- CeO2 (Fm-3m, fluorite, O 2p to Ce 4f transition, approximate): band gap (measured) 3.2 eV
- Bi2O3 (γ): band gap (measured) 2.8 eV
- AlN (direct, not the zinc-blende form, 300 K): band gap (measured) 6.2 eV
- TiO2 (P42/mnm, rutile, direct, approximate): band gap (measured) 3.0 eV
- PbTe (face-centred cubic): band gap (measured) 0.29 eV
- WSe2 (n-type): band gap (measured) 1.2 eV
- Ga0.5In0.5As (polycrystal, direct, n = 5e16 to 2.5e18 cm-3, photoconductivity, 300 K): band gap (measured) 0.72 eV
- AgI (direct, 298 K): band gap (measured) 2.9 eV